[lab-measured] SiC (4H, maximum, for B): solid solubility = 2e+19 per cm³
[lab-measured] Si (for Fe, 1573 K): solid solubility = 2.5e+16 per cm³
[lab-measured] Ge (maximum, for Cu, 1148 K): solid solubility = 3.5e+16 per cm³
[lab-measured] Si (lightly P-doped, 8e14 cm-3, for Co, 973 K): solid solubility = 4e+11 per cm³
[lab-measured] InAs (Zn and Se together, Zn/Se = 1:1, for Zn+Se, 973 K): solid solubility = 5.4e+20 per cm³
[lab-measured] Si (maximum, thermodynamic equilibrium, for As): solid solubility = 1.5e+21 per cm³
[lab-measured] GaAs (undoped GaAs, for Li, 1073 K): solid solubility = 1.6e+19 per cm³
[lab-measured] SiC (film, (000-1) face, epitaxial growth on (000-1) face, for B, 2073 K): solid solubility = 4e+19 per cm³
[lab-measured] SiC (P63mc, 6H, maximum, above 2500 C, for Ho): solid solubility = 6e+16 per cm³
[lab-measured] Ge (for Cu, 1073 K): solid solubility = 1e+16 per cm³
[lab-measured] SiC (solubility limit, for Li): solid solubility = 1.2e+18 per cm³
[lab-measured] SiO2 (amorphous, molecules, at 1 atm gas pressure, for O2, 1273 K): solid solubility = 5.2e+16 per cm³
[lab-measured] Si (for O, 1373 K): solid solubility = 4e+17 per cm³
[lab-measured] Si (maximum, equilibrium solubility limit, for As): solid solubility = 1.5e+21 per cm³
[lab-measured] Ge (approximate, for As, 723 K): solid solubility = 1e+19 per cm³
[lab-measured] Si (total Fe content, quenched samples, for Fe, 1273 K): solid solubility = 4.6e+14 per cm³
[lab-measured] CdTe (maximum, at maximum Cd pressure, for In, 1173 K): solid solubility = 1.6e+19 per cm³
[lab-measured] SiC (P63mc, 6H, at above 2500 C, for Au): solid solubility = 1e+17 per cm³
[lab-measured] Si (for Ga, 1373 K): solid solubility = 3.2e+19 per cm³
[lab-measured] Si (intrinsic Si, for Co, 973 K): solid solubility = 4e+11 per cm³
[lab-measured] Si (equilibrium solubility in the crystal, paired with melt value, for C): solid solubility = 4e+17 per cm³
[lab-measured] Si (at the melting point, for N, 1687 K): solid solubility = 5e+15 per cm³